Experimental results

| formula | Néel temperature [K], lab-measured |
|---|---|
| YBa2Cu3O6.2 | 370 |
| LiCu2O2 (Pnma, lower transition TN2, between two magnetically ordered phases) | 22.8 |
| CaFeF5 (three-dimensional ordering of chain compound) | 21 |
| CsNi0.98Mg0.02F3 (CsNiF3 doped with 2% Mg) | 2.37 |
| Ho (P63/mmc, hcp) | 132 |
| CaFe2O4 (orthorhombic) | 200 |
| NdBa2Cu3O6.1 (ordering of planar Cu(2) sites) | 430 |
| DyMnO3 (hexagonal) | 57 |
| Ce7Ni3 (P63mc, Th7Fe3 type) | 1.8 |
| NaFeGe2O6 (powder, approximate, incommensurate order) | 13 |
| NiS2 (approximate) | 40 |
| CsWCl6 | 105 |
| Mn3Rh (cubic) | 850 |
| Cs3Cu2Cl7(H2O)2 | 1.625 |
| CoO (fcc) | 293 |
| HoAu (Pm-3m, CsCl type) | 10 |
| FeCr2Se4 | 218 |
| Mn3Zn0.1Co0.9N (Pm-3m, polycrystal, antiperovskite, canted antiferromagnet) | 276 |
| Cr (Im-3m, bcc, incommensurate spin density wave) | 311 |
| DyMnO3 (P63cm, hexagonal) | 57 |
| Cs2Cu2Mo3O12 (long-range magnetic order) | 1.85 |
| Co0.49Mn0.49Fe0.02 | 375 |
| ErPd2Si2 | 4 |
| NpBe13 (Fm-3c, NaZn13 type) | 3.4 |